Measured properties

formula & method & heat capacity [J/(mol K)] \\
\hline
ZrO2 (ceramic, structural ceramic) & experiment & 61.92 \\
CaCO3 (R-3c, calcite, 298 K) & experiment & 81.9 \\
LiI (fcc, 298 K) & experiment & 51 \\
TiO (296.3 K) & experiment & 39.82 \\
Cu0.9555Sn0.0445 (polycrystal, 8 wt% Sn) & experiment & 25 \\
Ho (P63/mmc, A3 (hexagonal), 298 K) & experiment & 27.15 \\
WS2 (298 K) & experiment & 63.5 \\
S (rhombic, 273 to 368 K) & experiment & 23.49 \\